When SiC (polycrystal, CVD, average of commercial grades) is measured, the thermal conductivity is 150 W/(m K).
When Nb2SnC (211 MAX phase, 298 K) is measured, the thermal conductivity is 17.5 W/(m K).
Researchers measured Tl (superconducting state; typical value, depends on purity and specimen size, 0.6 K) and found that its thermal conductivity is 120 W/(m K).
Researchers measured Ir (fcc) and found that its thermal conductivity is 146 W/(m K).